In the laboratory, Al2CuMg (S phase) shows a unit cell of a = 4 Å, b = 9.23 Å, c = 7.14 Å.

According to lab measurements, Ni3Ga2 (P63/mmc, γ, NiAs type) has a unit cell of a = 3.99 Å.

According to lab measurements, Ni3Se2 (R32, α, heazlewoodite type) has a unit cell of c = 7.26 Å.

In the laboratory, PbZrS3 (orthorhombic, setting with b as longest axis) shows a unit cell of a = 9.037 Å, b = 13.926 Å, c = 3.771 Å.

According to lab measurements, Ni72Al24Cr4 (Pm-3m, L1_2, homogenized and aged, 293 K) has a unit cell of a = 3.57 Å.

According to lab measurements, YKP2O7 has a unit cell of a = 5.716 Å, b = 9.216 Å, c = 12.244 Å.

According to lab measurements, TlNO3 (orthorhombic) has a unit cell of b = 12.27 Å.

According to lab measurements, Sc2Zr5O13 (R-3) has a unit cell of a = 9.532 Å, c = 17.442 Å.

According to lab measurements, Gd2F(AuF4)5 (P41212) has a unit cell of a = 8.173 Å, c = 25.59 Å.

In the laboratory, Ni2P (as-cast multiphase sample, about 0.2 at.% Sn) shows a unit cell of a = 5.864 Å.

In the laboratory, Fe2AlB2 (Mn2AlB2 type) shows a unit cell of b = 11.034 Å.

In the laboratory, MoUC2 (MoUC2 type (oP16)) shows a unit cell of a = 5.625 Å, b = 3.249 Å, c = 10.98 Å.

According to lab measurements, Ni2(OH)3Cl (P-3m1, α, C6 type) has a unit cell of c = 5.51 Å.

In the laboratory, Zr (298 K) shows a unit cell of a = 3.231 Å, c = 5.148 Å.

According to lab measurements, La0.5Ca0.5Mn0.4Fe0.6O3 (powder, orthorhombic perovskite) has a unit cell of a = 5.45 Å, b = 7.69 Å, c = 5.44 Å.

According to lab measurements, K (Im-3m, bcc) has a unit cell of a = 5.27 Å.

According to lab measurements, Al(BH4)3 (C2/c, 150 K) has a unit cell of a = 21.917 Å, b = 5.986 Å, c = 21.787 Å.

According to lab measurements, GeAs2 (orthorhombic) has a unit cell of a = 3.72 Å, b = 10.1 Å, c = 14.74 Å.

In the laboratory, Cu10Bi12S23 (cuprobismutite) shows a unit cell of a = 17.513 Å, b = 3.909 Å, c = 15.255 Å.

According to lab measurements, LuGaMnO4 (R-3m, (1,1)-type) has a unit cell of c = 25.82 Å.

In the laboratory, RbHg(CN)2Cl(H2O) shows a unit cell of a = 4.416 Å, b = 19.035 Å, c = 8.838 Å.

In the laboratory, CsClO4 (F-43m, cubic, high-temperature phase, above 220 C) shows a unit cell of a = 7.97 Å.

According to lab measurements, LiCl (298 K) has a unit cell of a = 5.13 Å.

According to lab measurements, CrOBr (FeOCl type, 78 K) has a unit cell of a = 3.858 Å, b = 8.163 Å, c = 3.224 Å.

According to lab measurements, Mn0.989Ti0.011 (P4132, βMn) has a unit cell of a = 6.32 Å.

In the laboratory, Cr (Im-3m, bcc) shows a unit cell of a = 2.878 Å.

In the laboratory, Cs4Sn5S12(H2O)2 (orthorhombic) shows a unit cell of a = 14.121 Å, b = 13.117 Å, c = 16.272 Å.

In the laboratory, As4S4 (realgar) shows a unit cell of a = 9.32 Å, b = 13.551 Å, c = 6.585 Å.

According to lab measurements, BC0.47N0.85 (cubic) has a unit cell of a = 3.645 Å.

According to lab measurements, PuPd3 (Pm-3m, AuCu3 type) has a unit cell of a = 4.102 Å.

According to lab measurements, LiCsF2 has a unit cell of a = 6.01 Å, b = 11.64 Å, c = 8.18 Å.

According to lab measurements, Cr2V4O13 (powder, monoclinic) has a unit cell of a = 8.266 Å, b = 9.303 Å, c = 7.537 Å.